Measured properties

In the laboratory, Fe0.668Ni0.332 (paramagnetic-state modulus) shows a shear modulus of 76 GPa. In the laboratory, Fe0.65(Ni0.91Mn0.09)0.35 (paramagnetic-state modulus) shows a shear modulus of 79 GPa. In the laboratory, Nd (0 K) shows a shear modulus of 15 GPa. According to lab measurements, (Mg0.92Fe0.075)2SiO4 (olivine, Hill average of single-crystal constants, 298 K) has a shear modulus of 79 GPa. According to lab measurements, W (polycrystal) has a shear modulus of 153 GPa. In the laboratory, Ca (348 K) shows a shear modulus of 7.8 GPa. According to lab measurements, Tb has a shear modulus of 23 GPa. In the laboratory, TiO2 (P42/mnm, rutile, isotropic average, 298 K) shows a shear modulus of 112 GPa. According to lab measurements, Cu (approximate engineering value) has a shear modulus of 43 GPa. According to lab measurements, Cu (298 K) has a shear modulus of 47 GPa. In the laboratory, Bi (293 K) shows a shear modulus of 13 GPa. In the laboratory, NaCl0.74Br0.26 (Fm-3m, rock salt, Hill average of measured single-crystal elastic constants, 300 K) shows a shear modulus of 13 GPa. According to lab measurements, W (drawn) has a shear modulus of 148 GPa. In the laboratory, SrMoO3 (cubic perovskite) shows a shear modulus of 70 GPa. According to lab measurements, Fe (293 K) has a shear modulus of 80 GPa. According to lab measurements, ZrFe2 (Fd-3m, polycrystal, C15 Laves, corrected for porosity) has a shear modulus of 76 GPa.